Some typical values of the band gap are 0 eV for InTl and 0.25 eV for Tl₂SnTe₅.